Experimental results

LuCl3 (C2/m) | experimental | melting point 892 °C